Measured properties

Q: What unit cell has been measured for KMnF4(H2O) (C2/c setting, 298 K)?
A: b = 6.212 Å.

Q: What unit cell has been measured for Mn4Zn3(CO3)2(OH)10 (loseyite, natural mineral, minor Mg substitution)?
A: b = 5.51 Å.

Task: give the experimental result for GaSe (rhombohedral, 12 atoms per hexagonal cell, Se-rich, 52 to 53.5 at.% Se).
Answer: unit cell a = 3.75 Å, c = 23.91 Å

Task: give the experimental result for DyCu2Ge2 (I4/mmm, CeAl2Ga2 type).
Answer: unit cell a = 4.029 Å, c = 10.281 Å

Task: give the experimental result for Mn4AsSi3O12(OH) (tiragalloite).
Answer: unit cell a = 6.66 Å, b = 19.92 Å, c = 7.67 Å

Task: give the experimental result for U6Ni (tetragonal).
Answer: unit cell a = 10.37 Å

Task: give the experimental result for CaMnSiO4 (glaucochroite).
Answer: unit cell a = 4.92 Å, b = 11.14 Å, c = 6.5 Å

Task: give the experimental result for CoGe (monoclinic).
Answer: unit cell a = 11.65 Å, b = 3.807 Å, c = 4.945 Å

Task: give the experimental result for Ni2PSn (T5, Ni2PSn type).
Answer: unit cell b = 3.591 Å

Task: give the experimental result for Na72Ga72Si120O384 (Fd-3m, powder, faujasite).
Answer: unit cell a = 25.152 Å

Q: What unit cell has been measured for LaRuBN (tetragonal, synthesized at 2 GPa)?
A: a = 3.765 Å, c = 7.951 Å.

Task: give the experimental result for TlBr (Pm-3m, powder, CsCl type, 301 K).
Answer: unit cell a = 3.986 Å

Task: give the experimental result for BaFe2As2 (I4/mmm, ThCr2Si2 type, 298 K).
Answer: unit cell a = 3.962 Å, c = 13.017 Å

Q: What unit cell has been measured for PdTe (P63/mmc, NiAs type, composition may deviate from nominal)?
A: a = 4.13 Å, c = 5.66 Å.

Q: What unit cell has been measured for Pr (P63/mmc, dhcp, along c)?
A: c = 11.832 Å.

Task: give the experimental result for SnSb4Te7 (hexagonal, tetradymite-like layered).
Answer: unit cell a = 4.313 Å, c = 23.796 Å